Measurements on YBa2Cu3O7 (oxygen content 7-x) yield an elastic constant C22 of 268 GPa.
Measurements on U (α, orthorhombic) yield an elastic constant C22 of 199 GPa.
Measurements on NaNO2 yield an elastic constant C22 of 56 GPa.
Measurements on Al2SiO5 (andalusite) yield an elastic constant C22 of 289 GPa.
Measurements on MgSiO3 (perovskite, 295 K) yield an elastic constant C22 of 510 GPa.
By experiment, one obtains for Mg2SiO4 (wadsleyite, adiabatic, 298 K) an elastic constant C22 of 383 GPa.
By experiment, one obtains for BaSO4 (barite, 298 K) an elastic constant C22 of 78.42 GPa.
By experiment, one obtains for U (α, adiabatic, 298 K) an elastic constant C22 of 198.57 GPa.
By experiment, one obtains for Fe2SiO4 (300 K) an elastic constant C22 of 173.5 GPa.
Measurements on Mg2SiO4 (wadsleyite (β), 298 K) yield an elastic constant C22 of 383 GPa.
By experiment, one obtains for Mg1.82Fe0.18SiO4 (olivine, 298 K) an elastic constant C22 of 195.9 GPa.
By experiment, one obtains for U (α, adiabatic, 298 K) an elastic constant C22 of 198.6 GPa.